- Au (at 0.73-0.99 of melting point, for Ni): activation energy of diffusion (lab-measured) 1.9 eV
- Pb (for In): activation energy of diffusion (lab-measured) 1.1 eV
- V (for Ni, 1175 to 1948 K): activation energy of diffusion (lab-measured) 2.8 eV
- Si (intrinsic diffusion, for B): activation energy of diffusion (lab-measured) 3.9 eV
- BaF2 (Fm-3m, fluorite, for Ba): activation energy of diffusion (lab-measured) 3.8 eV
- SiC (p-type, for C, along c): activation energy of diffusion (lab-measured) 6.1 eV
- Ge (for Ag): activation energy of diffusion (lab-measured) 1 eV
- Si (substitutional, for Sn): activation energy of diffusion (lab-measured) 4.2 eV